CdS (intrinsic, drift, 300 K) was studied experimentally, and its electron mobility equals 0.03 m²/(V s).